Task: give the experimental result for Mo (at 1240 nm).
Answer: refractive index 1.9

Task: give the experimental result for CePO4 (at 589 nm, greatest principal value).
Answer: refractive index 1.8

Q: What refractive index has been measured for Mg2SiO4 (at 589 nm, forsterite, least principal value, 298 K)?
A: 1.6.

Q: What refractive index has been measured for FeCO3 (at 589 nm, siderite, along c)?
A: 1.6.

Q: What refractive index has been measured for Ca6Al2(SO4)3(OH)12(H2O)26 (at 589 nm, ettringite, in the basal plane)?
A: 1.5.

Task: give the experimental result for Fe2(SO4)3(H2O)6 (at 589 nm, lausenite, natural mineral, middle principal value).
Answer: refractive index 1.6

Task: give the experimental result for MgAl2O4 (Fd-3m, ceramic, at 1000 nm, spinel).
Answer: refractive index 1.7

Q: What refractive index has been measured for Nb (at 632.8 nm)?
A: 3.

Q: What refractive index has been measured for CuInS2 (I-42d, at 2000 nm, roquesite, along c)?
A: 2.6.

Task: give the experimental result for Se (at 10600 nm, along c, 298 K).
Answer: refractive index 3.4

Q: What refractive index has been measured for Ba(OH)2(H2O)8 (at 589 nm, monoclinic, least principal value, 298 K)?
A: 1.5.

Task: give the experimental result for Fe(ClO4)2(H2O)6 (at 589 nm, middle principal value).
Answer: refractive index 1.5